Measured properties

Si (film, polycrystalline film (polysilicon)) | experimental | density 2.32 g/cm³
Al2Si2O5(OH)4 (Cc, dickite, from X-ray cell) | experimental | density 2.619 g/cm³